Values from experiment

Measurements on Er0.9Pr0.1 (polycrystal) yield a Curie temperature of 22.2 K.
By experiment, one obtains for Cr2Ge2Te6 (without W overlayer) a Curie temperature of 65 K.
Measurements on MnAl yield a Curie temperature of 646 K.
By experiment, one obtains for Gd2Fe14B a Curie temperature of 664 K.
Measurements on Fe0.50Ni0.50 (fcc, composition approximate) yield a Curie temperature of 770 K.
By experiment, one obtains for Nd1.1Fe4B4 a Curie temperature of 14 K.
By experiment, one obtains for EuErCuS3 (Pnma, Eu2CuS3 type, ferrimagnetic to paramagnetic) a Curie temperature of 4.8 K.
By experiment, one obtains for Ba2Zn2Al2.5Fe9.5O22 a Curie temperature of 370 K.
By experiment, one obtains for Fe1.8Ni0.2P (approximate) a Curie temperature of 340 K.
Measurements on CsFeF3 (P63/mmc, 6H, ferrimagnetic ordering) yield a Curie temperature of 60 K.
By experiment, one obtains for Ba2FeMoO6 (I4/mmm, ceramic, tetragonal double perovskite, approximate, in 0.86 T field, some Fe/Mo anti-site disorder) a Curie temperature of 317 K.
By experiment, one obtains for Fe3Pt (Pm-3m, Cu3Au type, ordered state) a Curie temperature of 430 K.